compound, source, linear thermal expansion coefficient [10⁻⁶/K]
Be, lab-measured, 11.6